Measured properties

Measurements on TlAlF4 (H0_8) yield a unit cell of a = 3.62 Å, c = 6.38 Å. By experiment, one obtains for Ba2ONa a unit cell of a = 6.591 Å, b = 15.327 Å, c = 6.939 Å. Measurements on LiClO4(H2O)3 (P63mc) yield a unit cell of a = 7.719 Å, c = 5.455 Å. By experiment, one obtains for GdS a unit cell of a = 5.563 Å. By experiment, one obtains for PdTe (NiAs type) a unit cell of a = 4.152 Å, c = 5.672 Å. Measurements on Mg2Al2SiO5(OH)4 (P63, amesite, hexagonal) yield a unit cell of a = 5.31 Å, c = 14.01 Å. By experiment, one obtains for Y2O2Bi (powder) a unit cell of a = 3.873 Å, c = 13.247 Å. Measurements on HgS (zincblende, 298 K) yield a unit cell of a = 5.841 Å. By experiment, one obtains for AmBi (Fm-3m, NaCl type) a unit cell of a = 6.367 Å. By experiment, one obtains for KCrF5 (hexagonal) a unit cell of a = 8.739 Å, c = 5.226 Å. Measurements on Ba2FeReO6 (Fm-3m, powder, cubic double perovskite) yield a unit cell of a = 8.054 Å. By experiment, one obtains for Ca(Mn0.5Ta0.5)O3 (perovskite, monoclinic) a unit cell of a = 3.9 Å, b = 3.87 Å, c = 3.9 Å. Measurements on K2HgNi(NO2)6 (J2_1 or related type) yield a unit cell of a = 10.31 Å. By experiment, one obtains for Ce2(SO4)3 (β, monoclinic, B2/b setting, unique axis c) a unit cell of a = 21.92 Å, b = 7.033 Å, c = 6.765 Å. By experiment, one obtains for NbSn2 (orthorhombic) a unit cell of a = 5.644 Å, b = 9.845 Å, c = 19.215 Å. Measurements on LaCu3Mn4O12 (Im-3, CaCu3Mn4O12 type) yield a unit cell of a = 7.322 Å.